Experimental results

compound & method & superconducting temperature [K] \\
\hline
CaPb3 (Pm-3m, L1_2) & experiment & 0.65 \\
Ir (fcc) & experiment & 0.11 \\
C4KHg (stage 1 graphite intercalation compound) & experiment & 0.73 \\
RuSr2Gd1.5Ce0.5Cu2O10 (I4/mmm, polycrystal, Ru-1222, onset, oxygen-deficient O10-δ, nominal Ce content, 75% 1222 phase) & experiment & 58 \\
Sc3Rh & experiment & 0.88 \\
Nb3Ge (A-15) & experiment & 23.7 \\
Bi2Sr2CaCu2O8 (film, Bi-2212, annealed 870 C 1 h in air, quenched from 650 C; transition width 7 K) & experiment & 88 \\
V0.5Ti0.4Mo0.1 (β, bcc) & experiment & 6.2 \\
YBa2Cu3O6.6 (approximate value) & experiment & 60 \\
Nb & experiment & 9 \\
Gd0.20Dy0.13Ho0.10Er0.15Tm0.09Yb0.20Lu0.15Ba2Cu3O7 (whisker, zero-resistance Tc, oxygen content 7-δ) & experiment & 89.4 \\
La1.7Ca0.3CuO4 (onset, nominal oxygen content) & experiment & 25 \\
Ba2SmCu3O7 & experiment & 90 \\
Tl0.5Pb0.5Sr2CaCu2O7 (P4/mmm, tetragonal) & experiment & 85 \\
Ti0.40Zr0.35Nb0.25 (quenched) & experiment & 7.7 \\
Os & experiment & 0.61 \\
V63Ir37 (Pm-3n, A15) & experiment & 1.7 \\
(Mo0.4Ru0.6)80P20 (amorphous, metallic glass) & experiment & 4.68 \\
YBaCaCu3O7 (onset; nominal O7) & experiment & 83 \\
In (amorphous) & experiment & 5.6 \\
GaNb5Se9 (powder, in 100 G field) & experiment & 12 \\
Cd (EPT-76 temperature scale) & experiment & 0.519 \\
Pb0.9Mo6.4S8 (Chevrel phase) & experiment & 12 \\
YBa2Cu2.91Ni0.09O7 (onset; nominal O7) & experiment & 75 \\
Mo6Se5Br3 (Mo6PbS8 type) & experiment & 7.1 \\
Tl2Ba2CuO6 & experiment & 90 \\
YBa1.8Gd0.2Cu3O7 (zero resistance, nominal composition) & experiment & 84 \\
HoBa2Cu3O7 (orthorhombic, oxygen content 7-x) & experiment & 91.1 \\
YC2 (I4/mmm, CaC2 type, body-centered tetragonal) & experiment & 3.88 \\
TlBa2Ca2Cu3O9 (film, zero resistance, on SrTiO3 (100)) & experiment & 106 \\
Ti0.25Tc0.75 (Im-3m, polycrystal, bcc, as-cast) & experiment & 5.1 \\
NbSiAs & experiment & 8.2 \\